{"formula": "InAs0.95P0.05 (polycrystal, n-type, carriers 5e16 to 5e17 per cm3, 1073 K)", "source": "lab-measured", "Seebeck coefficient [μV/K]": -140}
{"formula": "Pb0.96Cd0.04Se (5.9e+19 carriers per cm³, face-centred cubic, n-type, 1% Sb-doped, 298 K)", "source": "lab-measured", "Seebeck coefficient [μV/K]": -80}
{"formula": "VB2", "source": "lab-measured", "Seebeck coefficient [μV/K]": 9.2}
{"formula": "ThO2 (1.9e+15 carriers per cm³, p-type, 0.1 atm oxygen, carrier density inferred from Seebeck, 1273 K)", "source": "lab-measured", "Seebeck coefficient [μV/K]": 1400}
{"formula": "Cd (hexagonal, 273 K)", "source": "lab-measured", "Seebeck coefficient [μV/K]": 1.8}
{"formula": "Bi2Te3 (polycrystal, 6.9e+19 carriers per cm³, n-type, 48.0 wt% Te, 293 K)", "source": "lab-measured", "Seebeck coefficient [μV/K]": -132}
{"formula": "La2.39Ca0.599Te4 (polycrystal, 2.5e+21 carriers per cm³, 298 K)", "source": "lab-measured", "Seebeck coefficient [μV/K]": -32.3}
{"formula": "Ge (2e+15 carriers per cm³, p-type, 300 K)", "source": "lab-measured", "Seebeck coefficient [μV/K]": 625}
{"formula": "PbSe (4e+19 carriers per cm³, p-type, approximate carrier density, 298 K)", "source": "lab-measured", "Seebeck coefficient [μV/K]": 60}
{"formula": "C (graphite, recrystallized pyrolytic graphite, type AB, along c, 298 K)", "source": "lab-measured", "Seebeck coefficient [μV/K]": -0.56}
{"formula": "Si (2.2e+18 carriers per cm³, n-type, As-doped, density is donor concentration)", "source": "lab-measured", "Seebeck coefficient [μV/K]": -733}
{"formula": "Cu55Ni45 (constantan, approximate value, 298 K)", "source": "lab-measured", "Seebeck coefficient [μV/K]": -38}
{"formula": "CuV2S4 (Fd-3m, spinel, 298 K)", "source": "lab-measured", "Seebeck coefficient [μV/K]": 5}
{"formula": "CoSbS (1.5e+19 carriers per cm³, 2 at% Se added, n-type, 298 K)", "source": "lab-measured", "Seebeck coefficient [μV/K]": -354}
{"formula": "Nd (100 K)", "source": "lab-measured", "Seebeck coefficient [μV/K]": -4}
{"formula": "Sn0.74Pb0.20Ti0.06Se (polycrystal, 2.5e+16 carriers per cm³, n-type, perpendicular to pressing direction, 773 K)", "source": "lab-measured", "Seebeck coefficient [μV/K]": -450}